When Y6Fe4.6Mn18.4 is measured, the magnetic order is ferrimagnetic.

When Ti2O2.3F1.7 (P42/mnm, rutile) is measured, the magnetic order is antiferromagnetic.

Researchers measured CeRu2Ge2 (I4/mmm, ThCr2Si2 type) and found that its magnetic order is ferromagnetic.

Researchers measured PrB6 (Pm-3m, CaB6 type) and found that its magnetic order is antiferromagnetic.

When Mn3Sn (non-collinear) is measured, the magnetic order is antiferromagnetic.

When KFe3(SO4)2(OH)6 (jarosite, planar 120 degree structure) is measured, the magnetic order is antiferromagnetic.

Researchers measured Fe2O3 (α, canted, weak ferromagnetism) and found that its magnetic order is antiferromagnetic.

Researchers measured YMnO3 (orthorhombic, E-type, high-pressure form) and found that its magnetic order is antiferromagnetic.